Measured properties

- Ni (Fm-3m, fcc): shear modulus (experimental) 76 GPa
- Mg (300 K): shear modulus (experimental) 17.4 GPa
- Pb (maximum over crystal directions, 298 K): shear modulus (experimental) 14.4 GPa
- Mg3Al2Si3O12 (garnet): shear modulus (experimental) 90 GPa
- Si: shear modulus (experimental) 66.2 GPa
- Te: shear modulus (experimental) 14 GPa
- Mg (cast): shear modulus (experimental) 16.77 GPa
- CaMg(CO3)2 (dolomite, isotropic polycrystalline average): shear modulus (experimental) 49.7 GPa